Experimental results

As measured, CaS2O3(H2O)6 (P-1, at 589 nm, triclinic, middle principal value) is found to have a refractive index of 1.56.
As measured, Au (at 400 nm) is found to have a refractive index of 1.58.